The band gap of Cu2BaSnSe4 is 1.72 eV.

Au5Ba is a metal (E_g = 0 eV).